Laboratory data

Gd2(MoO4)3 (orthorhombic) was studied experimentally, and its ferroelectric Curie temperature equals 432 K.
As measured, LiNbO3 (stoichiometric composition) is found to have a ferroelectric Curie temperature of 1475 K.
As measured, BiSBr (first-order transition) is found to have a ferroelectric Curie temperature of 108 K.
As measured, Sb0.91Bi0.09SI is found to have a ferroelectric Curie temperature of 210 K.
K0.95Li0.05Ta0.56Nb0.44O3 (heating run) was studied experimentally, and its ferroelectric Curie temperature equals 329 K.
As measured, Ca9Y(P0.2V0.8O4)7 (R3c, powder, whitlockite-type) is found to have a ferroelectric Curie temperature of 1123 K.
As measured, Na0.4K0.6TaO3 is found to have a ferroelectric Curie temperature of 50 K.
LiNbO3 (R3c) was studied experimentally, and its ferroelectric Curie temperature equals 1480 K.
As measured, WO3 is found to have a ferroelectric Curie temperature of 223 K.
BaZr0.05Ti0.95O3 (ceramic, permittivity maximum at 1 kHz) was studied experimentally, and its ferroelectric Curie temperature equals 353 K.
LiNbO3 (hexagonal) was studied experimentally, and its ferroelectric Curie temperature equals 1470 K.
Tb0.5Eu0.5MnO3 (Pnma, orthorhombic perovskite) was studied experimentally, and its ferroelectric Curie temperature equals 28 K.
Ba0.9Sr0.1Ti2O5 (polycrystal, arc-melted, at 100 kHz) was studied experimentally, and its ferroelectric Curie temperature equals 703 K.
As measured, PbFe0.5Ta0.5O3 (approximate, cubic to tetragonal, relaxor, B-site disordered) is found to have a ferroelectric Curie temperature of 270 K.
As measured, Te(OH)6(NH4H2PO4)2(NH4)2HPO4 (at 1 bar, from scaling fit to hysteresis data, slightly overestimated) is found to have a ferroelectric Curie temperature of 317.25 K.
As measured, K3Li2Nb5O15 (K2O:Li2O:Nb2O5 = 33:23:44 mol%) is found to have a ferroelectric Curie temperature of 771 K.